Measured properties

## NiCl2 (hexagonal layered)
Lab-measured results
Curie-Weiss temperature: 68.2 K

## MnGa2S4 (Pna21, beta, orthorhombic)
Lab-measured results
Curie-Weiss temperature: -28 K

## NdOs4Sb12 (Im-3, filled skutterudite, approximate, low-temperature Curie-Weiss fit below about 50 K)
Lab-measured results
Curie-Weiss temperature: 1 K

## Gd2O3
Lab-measured results
Curie-Weiss temperature: -18 K

## UCu5 (F-43m, polycrystal, UNi5 type, annealed at 1210 K, fit with constant term)
Lab-measured results
Curie-Weiss temperature: -78 K

## Na8Al6Si6O24 (sodalite, sodium electrosodalite, Na-loaded)
Lab-measured results
Curie-Weiss temperature: -178 K

## Sm
Lab-measured results
Curie-Weiss temperature: -60 K

## CoSO4
Lab-measured results
Curie-Weiss temperature: -47 K

## MnVO3 (MnVO3 II, orthorhombic distorted perovskite, Curie-Weiss fit above 100 K)
Lab-measured results
Curie-Weiss temperature: -250 K

## Rb0.64Mn(Fe(CN)6)0.88(H2O)1.7 (F222, powder, low-temperature orthorhombic)
Lab-measured results
Curie-Weiss temperature: 7 K

## Mg0.98Cr2O3.98 (fit 150-300 K)
Lab-measured results
Curie-Weiss temperature: -408 K

## Y3CoNi12B2
Lab-measured results
Curie-Weiss temperature: 76 K

## NdTiO3 (ceramic)
Lab-measured results
Curie-Weiss temperature: -7 K

## LaNi4B (modified Curie-Weiss fit)
Lab-measured results
Curie-Weiss temperature: -14 K

## Pd2MnIn (B2/L2_1, quenched)
Lab-measured results
Curie-Weiss temperature: 50 K

## FeNb3S6 (P6322)
Lab-measured results
Curie-Weiss temperature: -100 K